Laboratory data

## Sm (rhombohedral)
Experimental results
linear thermal expansion coefficient: 12.7 10⁻⁶/K

## Mo
Experimental results
linear thermal expansion coefficient: 5.04 10⁻⁶/K

## CaTiO3 (perovskite, 298 to 773 K)
Experimental results
linear thermal expansion coefficient: 13.04 10⁻⁶/K

## Ba (500 K)
Experimental results
linear thermal expansion coefficient: 24 10⁻⁶/K